Values from experiment

According to lab measurements, Al2O3 (R-3c, at 706.5 nm, ruby, ruby, 0.05 wt% Cr, along c, 295 K) has a refractive index of 1.755.
In the laboratory, Rb2Ni(SO4)2(H2O)6 (at 687 nm, least principal value) shows a refractive index of 1.4865.
In the laboratory, SiO2 (amorphous, film, at 632.8 nm, photo-CVD at 100 C from silane and NO2, as deposited on HgCdTe, 298 K) shows a refractive index of 1.46.
In the laboratory, Fe2(Si2O6) (at 589 nm, orthoferrosilite, single value) shows a refractive index of 1.79.
According to lab measurements, Mg(B3O5)2 (at 589 nm, middle principal value) has a refractive index of 1.5.
In the laboratory, Mg1.692Fe0.308SiO4 (Pnma, at 589 nm, olivine, natural crystal, Fe includes minor Mn, greatest principal value) shows a refractive index of 1.7015.
According to lab measurements, SrCO3 (at 589 nm, strontianite, natural, 0.3 wt% BaO, 0.15 wt% CaO, greatest principal value) has a refractive index of 1.68.
According to lab measurements, K2Ca(CO3)2 (at 589 nm, fairchildite, in the basal plane) has a refractive index of 1.53.
In the laboratory, LiNbO3 (at 1064 nm, 5 mol% MgO-doped, congruent melt, Li/Nb = 0.946, in the basal plane) shows a refractive index of 2.2237.
In the laboratory, Si3N4 (amorphous, film, at 1550 nm) shows a refractive index of 1.973.
In the laboratory, Al2O3 (film) shows a refractive index of 1.6574.
In the laboratory, BaGeO3 (at 589 nm, hexagonal, least principal value) shows a refractive index of 1.678.
According to lab measurements, BaTiO3 (at 633 nm, above Curie temperature) has a refractive index of 2.42.
In the laboratory, C (diamond, CVD disc, millimetre waves near 170 GHz, 773 K) shows a refractive index of 2.397.
According to lab measurements, MgAl2O4 (Fd-3m, at 589 nm, spinel, natural) has a refractive index of 1.718.
According to lab measurements, Rb4Ce(SO4)4(H2O)3 (at 589 nm, middle principal value) has a refractive index of 1.567.
According to lab measurements, NaAlSi3O8 (at 589 nm, high albite, least principal value) has a refractive index of 1.5273.
According to lab measurements, AgBr (at 486 nm) has a refractive index of 2.3148.
In the laboratory, Ag (at 1600 nm) shows a refractive index of 0.495.
According to lab measurements, Ca3Si3O8(OH)2 (at 589 nm, rosenhahnite, triclinic) has a refractive index of 1.64.
According to lab measurements, CaSO4(H2O)2 (at 589 nm, least principal value) has a refractive index of 1.52.
In the laboratory, C0.69H0.31 (amorphous, film, a-C:H, from cyclohexane, 400 V bias) shows a refractive index of 2.02.
According to lab measurements, KNO3 (at 253 nm, least principal value) has a refractive index of 1.367.
According to lab measurements, Ca2MgSi2O7 (at 589 nm, åkermanite, in the basal plane) has a refractive index of 1.63.